{"formula": "CdSiP2 (I-42d, chalcopyrite, 298 K)", "source": "measured", "unit cell": "a = 5.679 Å, c = 10.431 Å"}
{"formula": "KNb6Cl12O2 (powder)", "source": "measured", "unit cell": "a = 6.792 Å, b = 11.694 Å, c = 12.411 Å"}
{"formula": "Ni10SiV15 (octagonal quasicrystal, period along the eightfold axis)", "source": "measured", "unit cell": "c = 6.3 Å"}
{"formula": "HgS (F-43m, zincblende, 298 K)", "source": "measured", "unit cell": "a = 5.841 Å"}
{"formula": "ZnPbF6 (R-3, LiSbF6 type, 298 K)", "source": "measured", "unit cell": "a = 5.21 Å, c = 14.15 Å"}
{"formula": "Cs2PtH6", "source": "measured", "unit cell": "a = 8.95 Å"}
{"formula": "Ca(Ca0.5Re0.5)O3 (perovskite type, orthorhombic)", "source": "measured", "unit cell": "a = 5.67 Å, b = 8.05 Å, c = 5.78 Å"}
{"formula": "NdNi2B2C (I4/mmm, 298 K)", "source": "measured", "unit cell": "c = 10.081 Å"}
{"formula": "SrO (Fm-3m, NaCl type (B1))", "source": "measured", "unit cell": "a = 5.13 Å"}
{"formula": "PbTiS3 (tetragonal)", "source": "measured", "unit cell": "a = 4.16 Å"}
{"formula": "Ga0.922Sb0.078N (P63mc, film, wurtzite)", "source": "measured", "unit cell": "a = 3.212 Å, c = 5.23 Å"}
{"formula": "BaZnGeSe4 (orthorhombic)", "source": "measured", "unit cell": "a = 11.325 Å, b = 11.253 Å, c = 6.292 Å"}
{"formula": "Ni0.5Fe0.5 (Fm-3m, film, fcc, 298 K)", "source": "measured", "unit cell": "a = 3.621 Å"}
{"formula": "Mg2Dy7Si6O23(OH)3 (R3c)", "source": "measured", "unit cell": "a = 10.47 Å, c = 36.32 Å"}
{"formula": "TiO2 (I41/amd, powder, anatase, doped with 0.3% V)", "source": "measured", "unit cell": "a = 3.786 Å, c = 9.515 Å"}
{"formula": "BaAl2Si2O8(H2O) (cymrite, pseudo-cell)", "source": "measured", "unit cell": "a = 5.334 Å, c = 7.705 Å"}
{"formula": "Na0.77CoO2 (powder, monoclinic)", "source": "measured", "unit cell": "a = 4.86 Å, b = 2.886 Å, c = 5.77 Å"}
{"formula": "Fe (bcc, matrix of Fe-N alloy)", "source": "measured", "unit cell": "a = 2.86 Å"}
{"formula": "NaTcO4 (I41/a, scheelite)", "source": "measured", "unit cell": "a = 5.339 Å, c = 11.869 Å"}
{"formula": "Pb3SO6 (β, monoclinic, 300 K)", "source": "measured", "unit cell": "a = 7.194 Å, b = 5.794 Å, c = 8.064 Å"}
{"formula": "YbNi3Al9 (R32, powder, ErNi3Al9 type)", "source": "measured", "unit cell": "a = 7.27 Å, c = 27.36 Å"}
{"formula": "CoPt3O6 (powder, orthorhombic)", "source": "measured", "unit cell": "a = 9.925 Å, b = 7.084 Å, c = 6.234 Å"}
{"formula": "LiAlSi4O10 (petalite)", "source": "measured", "unit cell": "a = 11.737 Å, b = 5.171 Å, c = 7.63 Å"}
{"formula": "Cs2SO4 (Na2SO4(I) type, high-temperature hexagonal phase)", "source": "measured", "unit cell": "a = 6.41 Å, c = 8.84 Å"}
{"formula": "OsTi (Pm-3m, CsCl type)", "source": "measured", "unit cell": "a = 3.07 Å"}
{"formula": "LaFeAsO (P4/nmm, ZrCuSiAs type)", "source": "measured", "unit cell": "a = 4.035 Å, c = 8.74 Å"}
{"formula": "(Cu0.75Mo0.25)Sr2(Ce0.50Y0.50)2Cu2O9 (I4/mmm, O9+delta)", "source": "measured", "unit cell": "a = 3.825 Å"}
{"formula": "ZnGa2O4 (Fd-3m, spinel)", "source": "measured", "unit cell": "a = 8.33 Å"}
{"formula": "CsGaS2 (RbFeS2 type)", "source": "measured", "unit cell": "a = 7.425 Å, b = 12.21 Å, c = 5.907 Å"}
{"formula": "SiO2 (P3221, powder, quartz, natural mineral in iron ore)", "source": "measured", "unit cell": "a = 4.91 Å, c = 5.41 Å"}
{"formula": "WO3 (P4/nmm, tetragonal, above 700 °C)", "source": "measured", "unit cell": "a = 5.25 Å, c = 3.915 Å"}
{"formula": "FePt (film, fcc, as-deposited, in FePt/Au multilayer)", "source": "measured", "unit cell": "a = 3.84 Å"}